For vanadium monoboride (VB), the band gap is zero.

Vanadium-gallium is metallic, so its band gap is 0 eV.